Values from experiment

## Sn (I, to Sn II)
Experimental results
transition pressure: 100 kbar